NaBa4Ge3S10Cl is known to have a bandgap of 3.49 eV.

Cadmium gallium sulfide is known to have a bandgap of 3.44 eV.